Values from experiment

Bi6O7FCl3 (Pnma) by measurement -> density 8.27 g/cm³
Th3N4 (rhombohedral, theoretical density) by measurement -> density 10.5 g/cm³